Table 9. Band gap of some solids
Material	Eg (eV)
YZn	0
Zn2SiO4	5.4
Mg0.27Zn0.73O	3.92
ZnSc2S4	2.1